Reported measurements

When Si3N4 (α, 298 K) is measured, the Vickers hardness is 40 GPa.

Researchers measured SiO2 (α-quartz) and found that its Vickers hardness is 11 GPa.

When Al2O3 is measured, the Vickers hardness is 26 GPa.

Researchers measured CuGe2P3 (F-43m, E1, F-43m) and found that its Vickers hardness is 6.1 GPa.

Researchers measured Al70Ni15Co15 (decagonal quasicrystal, labelled (P), meaning not explained, 298 K) and found that its Vickers hardness is 9.6 GPa.

Researchers measured ZnSe (F-43m, zincblende) and found that its Vickers hardness is 1.1 GPa.

Researchers measured Mo0.2Nb0.2Ta0.2Ti0.2W0.2Si2 (P6222, C40, approximate value) and found that its Vickers hardness is 12 GPa.

When Al61Cr12Ti27 (Meyer hardness, 1.08 HV) is measured, the Vickers hardness is 3.5 GPa.

Researchers measured Si3N4 (ceramic, 293 K) and found that its Vickers hardness is 16 GPa.

Researchers measured NbC (298 K) and found that its Vickers hardness is 20 GPa.

When Al2O3 (ceramic, porosity below 2%) is measured, the Vickers hardness is 15 GPa.

Researchers measured Ta (1473 K) and found that its Vickers hardness is 0.21 GPa.

Researchers measured SiC (ceramic, α, hot-pressed, minor β and glassy phase, load over projected area) and found that its Vickers hardness is 20 GPa.

Researchers measured Si3N4 (P31c, (1-100) face, α, prismatic plane, 1673 K) and found that its Vickers hardness is 22 GPa.

Researchers measured TiB2 (ceramic, hot isostatically pressed, no reinforcement, 298 K) and found that its Vickers hardness is 24 GPa.

When Al (Fm-3m, A1, soft-annealed) is measured, the Vickers hardness is 0.2 GPa.

Researchers measured HfN (298 K) and found that its Vickers hardness is 16 GPa.

When Pt0.95Ir0.05 (annealed) is measured, the Vickers hardness is 0.7 GPa.

When Zr2PbC (polycrystal, 211 MAX phase, load 10 N) is measured, the Vickers hardness is 3.2 GPa.

When SiC is measured, the Vickers hardness is 25 GPa.

When SiC ((0001) face, α, Meyer hardness, 1.08 HV, load about 2 N) is measured, the Vickers hardness is 32 GPa.

When Y0.08Zr0.92O1.96 (approximate value) is measured, the Vickers hardness is 16 GPa.

When Mg3Si4O10(OH)2 (talc, microhardness) is measured, the Vickers hardness is 0.024 GPa.

When TiC (Fm-3m, B1) is measured, the Vickers hardness is 28 GPa.

Researchers measured Si3N4 (ceramic, 0.5 kg load, sintered with yttria additive, 298 K) and found that its Vickers hardness is 18 GPa.

Researchers measured ZnTe (25 g load) and found that its Vickers hardness is 0.8 GPa.

Researchers measured SiC (ceramic, sintered with Al2O3 additive, high-purity beta-SiC powder, 298 K) and found that its Vickers hardness is 24 GPa.

Researchers measured ZrO2 (P42/nmc, ceramic, tetragonal, 50 kg load, >92% tetragonal at polished surface, rest mainly monoclinic) and found that its Vickers hardness is 11 GPa.

When Al20Li20Mg10Sc20Ti30 (P63/mmc, polycrystal, hcp, nanocrystalline (26 nm grains), mechanically alloyed compacted powder, annealed 500 C 1 h, 50 g load) is measured, the Vickers hardness is 4.9 GPa.

When MgO (298 K) is measured, the Vickers hardness is 10 GPa.

When NbC is measured, the Vickers hardness is 23 GPa.

Researchers measured Si5.3Al0.7O0.7N7.3 (ceramic, β-sialon, HV30, hot-pressed) and found that its Vickers hardness is 15 GPa.